Experimental results

composition & method & ionisation energy [eV] \\
\hline
Si & experiment & 5.17 \\
LiI (photoemission threshold) & experiment & 7.3 \\
EuS (Fm-3m, cubic) & experiment & 4 \\
BaO (photoemission threshold) & experiment & 5 \\